Experiments find that Fe0.8142Ni0.1858 (polycrystal, γ, for Ni) has an activation energy of diffusion of 65.41 kcal/mol.

Experiments find that Fe0.942Ni0.058 (for Ni, 1425 to 1673 K) has an activation energy of diffusion of 73.5 kcal/mol.

Experiment gives Pu0.3Zr0.7 (εβ, intrinsic diffusion in a concentration gradient, for Pu, 973 to 1123 K) an activation energy of diffusion of 42 kcal/mol.

Experiment gives Ni0.90Cr0.10 (for Ni) an activation energy of diffusion of 69 kcal/mol.

Experiment gives Be (cast Be, for Ni, 1173 to 1473 K) an activation energy of diffusion of 58 kcal/mol.

Experiment gives Ti (polycrystal, beta, high-energy term of two-exponential fit, for V, 1173 to 1818 K) an activation energy of diffusion of 57.2 kcal/mol.

Experiment gives Zr (α, best mean over whole range, for O, 563 to 1773 K) an activation energy of diffusion of 48.2 kcal/mol.

Experiments find that Cu (for Cu) has an activation energy of diffusion of 54 kcal/mol.

Experiments find that Cd (for Zn, in the basal plane, 428 to 593 K) has an activation energy of diffusion of 18.02 kcal/mol.

Experiment gives Au0.525Cd0.475 (115Cd tracer, for Cd, 627 to 873 K) an activation energy of diffusion of 31 kcal/mol.

Experiment gives Pb (for Sn, 518 to 558 K) an activation energy of diffusion of 23 kcal/mol.

Experiments find that Mo0.2U0.8 (γ, interdiffusion, for Mo, 1123 to 1323 K) has an activation energy of diffusion of 39.4 kcal/mol.

Experiments find that Mo (chemical diffusion, for O, 473 K) has an activation energy of diffusion of 31 kcal/mol.

Experiment gives Ni (polycrystal, for Cu, 1123 to 1323 K) an activation energy of diffusion of 61 kcal/mol.

Experiments find that NbC0.79 (for Nb, 2500 to 3100 K) has an activation energy of diffusion of 127 kcal/mol.

Experiments find that Ti (Im-3m, polycrystal, β, low-energy term of two-exponential fit, for Ti, 1173 to 1813 K) has an activation energy of diffusion of 31.2 kcal/mol.